Reported measurements

Q: What unit cell has been measured for CeAl2 (Fd-3m, MgCu2 (C15) type)?
A: a = 8.11 Å.

Task: give the experimental result for Li3V2(PO4)3 (monoclinic).
Answer: unit cell a = 8.61 Å, b = 8.6 Å, c = 12.04 Å

Task: give the experimental result for NiIn (Pm-3m, δ, B2, phase stable above 760 C).
Answer: unit cell a = 3.09 Å

Task: give the experimental result for Th3P4 (cubic).
Answer: unit cell a = 8.62 Å